## HgTe (cinnabar, to NaCl structure, on pressure increase, 298 K)
Experimental results
transition pressure: 8 GPa